LaSi10 is metallic, so its bandgap is 0 eV. It takes about 3.02 eV to lift an electron across the bandgap of LiLa3GeS7.